formula & method & standard entropy [cal/(mol K)] \\
\hline
InSe (298 K) & experiment & 19.5 \\
NH4HSe (298 K) & experiment & 23.1 \\
IrS2 (298 K) & experiment & 14.7 \\
Mo5Si3 (298 K) & experiment & 49.556 \\
CrO3 (298 K) & experiment & 18 \\
Fe4N (298 K) & experiment & 37.3 \\
NH4ClO4 (solid, 298 K) & experiment & 44 \\
Ir (fcc, 298 K) & experiment & 8.48 \\
Pb3(PO4)2 (298 K) & experiment & 84.45 \\
Cd(OH)Cl (298 K) & experiment & 21 \\
NiO (NaCl type, 298 K) & experiment & 9.1 \\
Mg2Ge (298 K) & experiment & 20.67 \\